Laboratory data

Te(OH)6(Cs2H2P2O7) | experimental | unit cell a = 20.49 Å, b = 8.36 Å, c = 16.63 Å
Sr2Sn (NiSiTi type) | experimental | unit cell a = 8.4 Å, b = 5.38 Å, c = 10.08 Å
Na4Zr2(SiO4)3 (R3c) | experimental | unit cell a = 9.19 Å, c = 22.2 Å
NdP5O14 (monoclinic I) | experimental | unit cell a = 8.77 Å, b = 9.01 Å, c = 13.06 Å
Ag2In2SiS6 (monoclinic) | experimental | unit cell b = 7.17 Å
IrSbTe (pyrite-type derivative, ordered, 298 K) | experimental | unit cell a = 6.4 Å
Ca2NaH(SiO3)3 (pectolite, triclinic) | experimental | unit cell a = 7.99 Å, b = 7.04 Å, c = 7.02 Å
TaAs (I41md, NbAs type) | experimental | unit cell a = 3.44 Å, c = 11.66 Å
Na2CO3 (natrite, γ) | experimental | unit cell a = 8.91 Å, b = 5.24 Å, c = 6.04 Å
Bi0.80Tb0.20FeO3 (ceramic, GdFeO3-type orthorhombic, monoclinic perovskite subcell, monoclinic perovskite subcell, nominal composition, coexists with rhombohedral phase, 298 K) | experimental | unit cell a = 3.91 Å, b = 3.9 Å, c = 3.91 Å
Fe4ZnMgAl15TiO30(OH)2 (P63mc, ferrohögbomite-2N2S) | experimental | unit cell a = 5.71 Å, c = 18.32 Å
FeSO4(H2O)5 (siderotil) | experimental | unit cell a = 6.26 Å, b = 10.63 Å, c = 6.06 Å
LuB6 (Pm-3m, CaB6 type) | experimental | unit cell a = 4.1 Å
RbBa2C60 (Fm-3m, fcc) | experimental | unit cell a = 14.21 Å
HgBa2Ca2Cu3O8 (Hg-1223) | experimental | unit cell a = 3.86 Å, c = 15.7 Å
SiC (F-43m, β, cubic) | experimental | unit cell a = 4.35 Å
Ca3SiO5 (powder, T1 triclinic) | experimental | unit cell a = 11.63 Å, b = 14.21 Å, c = 13.69 Å
BaTiO3 (P4mm, powder, tetragonal perovskite, local structure fit to 15 A, 298 K) | experimental | unit cell a = 4 Å, c = 4.05 Å
K2Ca(CO3)2 (hexagonal) | experimental | unit cell a = 21 Å, c = 13.41 Å
Ga14Li3 (R-3m) | experimental | unit cell a = 8.44 Å, c = 16.79 Å
NaTaO3 (Pm-3m, cubic perovskite) | experimental | unit cell a = 3.93 Å
CaAl2Si4O12(H2O)4 (laumontite) | experimental | unit cell a = 14.75 Å, b = 13.1 Å, c = 7.55 Å
Ca0.03WO3 (tetragonal perovskite bronze) | experimental | unit cell a = 5.24 Å, c = 3.87 Å
BaPbO3 (orthorhombic perovskite) | experimental | unit cell a = 6.02 Å, b = 6.07 Å, c = 8.51 Å